Laboratory data

Experiments find that SiC (ceramic) has a transverse speed of sound of 7485 m/s.
Experiment gives Al72Pd19.5Mn8.5 (icosahedral quasicrystal) a transverse speed of sound of 3800 m/s.
Experiments find that Ti2SC (211 MAX phase) has a transverse speed of sound of 5200 m/s.
Experiments find that Zn4Si2O7(OH)2(H2O) (hemimorphite, single observed shear mode, near b-c plane; along = direction cosines, along [0.029,-1.000,-0.006], 298 K) has a transverse speed of sound of 2126 m/s.